According to lab measurements, ZnS (at 450 nm) has a refractive index of 2.47.